By experiment, one obtains for Zr (293 K) a heat capacity of 25.21 J/(mol K). By experiment, one obtains for Na (293 K) a heat capacity of 28.07 J/(mol K). Measurements on TiO2 (P42/mnm, ceramic, rutile) yield a heat capacity of 60 J/(mol K). By experiment, one obtains for RbI (298 K) a heat capacity of 52.28 J/(mol K). Measurements on Pt (273 K) yield a heat capacity of 26 J/(mol K). By experiment, one obtains for Al (99.75% pure, 293 K) a heat capacity of 24.2 J/(mol K). By experiment, one obtains for As (grey (α)) a heat capacity of 25.8 J/(mol K). By experiment, one obtains for AlN (P63mc, wurtzite) a heat capacity of 33.6 J/(mol K). Measurements on Ca3Fe2Si3O12 (Ia-3d, andradite, from fitted Cp equation, 298 K) yield a heat capacity of 351.9 J/(mol K). By experiment, one obtains for RbBr (298 K) a heat capacity of 53 J/(mol K). By experiment, one obtains for Fe (298 K) a heat capacity of 24.96 J/(mol K). By experiment, one obtains for Ni (near room temperature) a heat capacity of 26.1 J/(mol K). By experiment, one obtains for C a heat capacity of 8.44 J/(mol K). By experiment, one obtains for NbBr5 (298 K) a heat capacity of 147.9 J/(mol K). Measurements on KAlSi3O8 (microcline, presumably 298 K) yield a heat capacity of 202.9 J/(mol K). By experiment, one obtains for CdSe a heat capacity of 48.46 J/(mol K). Measurements on SrCO3 (298 K) yield a heat capacity of 81.4 J/(mol K). By experiment, one obtains for Os (273 K) a heat capacity of 24.5 J/(mol K). By experiment, one obtains for Gd (α, 298 K) a heat capacity of 37 J/(mol K). By experiment, one obtains for Ca (mean over range, 273 to 373 K) a heat capacity of 25 J/(mol K). By experiment, one obtains for Nb (polycrystal, commercial purity, 298 K) a heat capacity of 25.3 J/(mol K). Measurements on Au (298 K) yield a heat capacity of 25.36 J/(mol K). By experiment, one obtains for Os (P63/mmc, hexagonal close-packed) a heat capacity of 25.5 J/(mol K). By experiment, one obtains for Re (from tabulated Cp(T) polynomial fit, 298 K) a heat capacity of 25.907 J/(mol K).